Laboratory data

composition	formation enthalpy (measured) [kJ/mol]
ZnS (298 K)	-205.3
Ca3(PO4)2 (beta, 298 K)	-4137.6
TaB2 (hexagonal)	-193.8
K2WCl7	-1431
Cr2(SO4)3(H2O)18 (298 K)	-8340
Na3PO4 (298 K)	-1925
MoO3	-757.38
Co(OH)2 (298 K)	-541
TaB2 (hexagonal, 298 K)	-209.2
SrSO4 (celestite)	-1456.9
Cu3(CO3)2(OH)2 (azurite, 298.15 K)	-1630
Ca16Al16Si24O80(OH)16 (298.15 K)	-49549
CdSe2O5 (approximate, derived from dissolution enthalpy, 298 K)	-827.7
Al4La (β′)	-176
SiO2 (crystal II, 298.15 K)	-910.7
SrCO3 (298 K)	-1218